formula, source, unit cell
"LuBO3 (vaterite type, orthorhombic cell, possibly hexagonal)", measured, "a = 3.725 Å, b = 6.452 Å, c = 8.71 Å"